S (orthorhombic, atomisation enthalpy at 298 K, 298 K) | experimental | cohesive energy 279 kJ/mol